Experiments find that Th (Im-3m, β (bcc), high-temperature phase, above 1360 C) has a unit cell of a = 4.11 Å. Experiments find that Cu (film, in cold-sprayed Cu-Zn coating, 360 C air) has a unit cell of a = 3.615 Å. Experiments find that HfO2 (P42/nmc, tetragonal, fluorite-type cell, at high temperature (2000, unit not stated)) has a unit cell of a = 5.175 Å, c = 5.325 Å. Experiments find that Al0.1Mn1.1Sb0.9 (hexagonal, quenched from 840-860 C) has a unit cell of a = 4.177 Å, c = 5.734 Å. Experiments find that La(OH)3 (P63/m, hexagonal) has a unit cell of a = 6.529 Å, c = 3.859 Å. Experiments find that Ni(NH3)6Br2 (Fm-3m) has a unit cell of a = 10.5 Å. Experiments find that BN (cubic) has a unit cell of a = 3.6 Å. Experiments find that NbB (orthorhombic) has a unit cell of a = 3.298 Å, b = 8.724 Å, c = 3.137 Å. Experiment gives Pb4Lu6(SiO4)6(OH)2 (P63/m, apatite) a unit cell of a = 9.64 Å, c = 6.75 Å. Experiments find that YbFe4P12 (Im-3, filled skutterudite) has a unit cell of a = 7.787 Å. Experiments find that RbI (Fm-3m, powder, rock-salt, 298 K) has a unit cell of a = 7.34 Å. Experiment gives Cu6TlS4 (I4/mmm, powder) a unit cell of a = 3.946 Å, c = 24.23 Å.